Laboratory data

CaS | experimental | bulk modulus 64 GPa
MgAl2O4 (Fd-3m, spinel, natural crystal, adiabatic, before heat treatment, 298 K) | experimental | bulk modulus 210.1 GPa
CaO (isothermal, 600 K) | experimental | bulk modulus 104.3 GPa
Mg0.058Fe0.942O (Fm-3m, powder, B1, isothermal, third-order Birch-Murnaghan fit) | experimental | bulk modulus 155.3 GPa
SiO2 (P42/mnm, stishovite) | experimental | bulk modulus 288 GPa
Si (300 K) | experimental | bulk modulus 98.8 GPa
CrH (298 K) | experimental | bulk modulus 248 GPa
CaO (Fm-3m, rocksalt (B1), approximate value) | experimental | bulk modulus 110 GPa
Ba (298 K) | experimental | bulk modulus 9.61 GPa
MgSiO3 (perovskite, from data to 10 GPa, 298 K) | experimental | bulk modulus 260 GPa
Th (Fm-3m, fcc) | experimental | bulk modulus 54.27 GPa
SrO (Fm-3m, rock salt, isothermal, 298 K) | experimental | bulk modulus 89.26 GPa
Sr (fcc) | experimental | bulk modulus 11.61 GPa
Pb0.884Cd0.116Te (Fm-3m, rocksalt, Birch-Murnaghan fit, zero pressure, 298 K) | experimental | bulk modulus 33.5 GPa
SiO2 (P42/mnm, stishovite (rutile), isothermal, K' fixed at 6, 298 K) | experimental | bulk modulus 287 GPa
H2O (hexagonal ice, adiabatic, isotropic average, 257 K) | experimental | bulk modulus 8.72 GPa
Be (hexagonal) | experimental | bulk modulus 127 GPa
LiH (polycrystal, 6Li isotope, adiabatic, 298 K) | experimental | bulk modulus 31.4 GPa
TaN | experimental | bulk modulus 288 GPa
Pb (Fm-3m, fcc) | experimental | bulk modulus 41.7 GPa
Fe3.2Al1.6Si3.2O12 (majorite, K' assumed 4) | experimental | bulk modulus 164.6 GPa
Mg(OH)2 (brucite) | experimental | bulk modulus 42 GPa
GaN | experimental | bulk modulus 200 GPa
Mn2SiO4 (adiabatic, isotropic average, 300 K) | experimental | bulk modulus 128.9 GPa
Al (polycrystal, average value) | experimental | bulk modulus 76 GPa
MgAl2O4 (isothermal, 300 K) | experimental | bulk modulus 207.9 GPa
MnO (AF rB1 (rhombohedrally distorted B1)) | experimental | bulk modulus 151 GPa
Ba0.075Sr0.025Yb0.1Co4Sb12 (Im-3, polycrystal, filled skutterudite, 99.4% dense, ball milled and hot pressed, 298 K) | experimental | bulk modulus 86 GPa
Mg1.8Fe0.2SiO4 (Pnma, olivine, isothermal, 600 K) | experimental | bulk modulus 121.2 GPa
Cu0.7Zn0.3 (70Cu-30Zn brass, 293 K) | experimental | bulk modulus 111.8 GPa
CsI (Pm-3m, CsCl type, isothermal, from single-crystal elastic constants, 286 K) | experimental | bulk modulus 11.66 GPa
Si (adiabatic, Voigt-Reuss-Hill average, 298 K) | experimental | bulk modulus 97.9 GPa